Values from experiment

According to lab measurements, ZrC (film, electrophoretic coating on carburised Ta, heated to about 2000 K) has a work function of 3.62 eV.
According to lab measurements, Fe (average value) has a work function of 4.44 eV.